Experimental results

Pt (powder, relative to water = 1, a few degrees above 0 C) | lab-measured | heat capacity 25.6 J/(mol K)
In (mean over the range, 273 to 373 K) | lab-measured | heat capacity 27.4 J/(mol K)
S (orthorhombic, 293 K) | lab-measured | heat capacity 22.8 J/(mol K)
Mg2Si (298.15 K) | lab-measured | heat capacity 68.43 J/(mol K)